Gd3Sc2Ga3O12
Gap: 6.4 eV

Sc3Rh
Gap: 0 eV